Measured properties

compound & method & melting point [°C] \\
\hline
Se (trigonal) & experiment & 220 \\
Si2Te3 (incongruent) & experiment & 895 \\